In the laboratory, PbTiO3 (tetragonal perovskite) shows a unit cell of c = 4.14 Å. In the laboratory, Ni3GaC0.1 (Pm-3m, perovskite) shows a unit cell of a = 3.6 Å. According to lab measurements, Na2SO3 (G3_2 type) has a unit cell of a = 5.45 Å, c = 6.14 Å. In the laboratory, Re (P63/mmc, hcp (A3), 293 K) shows a unit cell of a = 2.755 Å, c = 4.449 Å. In the laboratory, Li3As (P63/mmc, DO18) shows a unit cell of a = 4.4 Å, c = 7.83 Å. In the laboratory, CsBeF3 (orthorhombic) shows a unit cell of a = 4.84 Å, b = 12.82 Å, c = 6.06 Å. In the laboratory, Eu3SiO5 (Sr3SiO5 type) shows a unit cell of c = 10.76 Å. In the laboratory, O2 (Pm-3n, γ, just below melting, -218.79 C) shows a unit cell of a = 6.83 Å.